- Mn0.995CoGe1.005 (powder, TiNiSi type, 298 K): unit cell (experimental) a = 5.945 Å, b = 3.824 Å, c = 7.054 Å
- TaC (stoichiometric composition): unit cell (experimental) a = 4.456 Å
- (NH4)2PdCl6 (Fm-3m, K2PtCl6 type): unit cell (experimental) a = 9.81 Å
- Nb0.6Mo0.4S2 (R3m, 3R): unit cell (experimental) a = 3.25 Å, c = 18.01 Å
- LaCl (R-3m, ZrBr type): unit cell (experimental) a = 4.103 Å, c = 27.596 Å
- KCrV2O7 (powder, monoclinic): unit cell (experimental) a = 7.953 Å
- BaMg2V2O8 (I41/acd): unit cell (experimental) a = 12.419 Å, c = 8.466 Å
- Ba(Ni0.5U0.5)O3 ((NH4)3FeF6 type): unit cell (experimental) a = 8.336 Å
- NdK(PO3)4 (type III): unit cell (experimental) a = 8.008 Å, b = 8.438 Å, c = 7.28 Å
- LiCd0.5Ti1.5O4 (spinel): unit cell (experimental) a = 8.52 Å
- SrFeBP2O8(OH)2 (triclinic): unit cell (experimental) a = 6.67 Å, b = 6.693 Å, c = 9.389 Å
- V (bcc): unit cell (experimental) a = 3.025 Å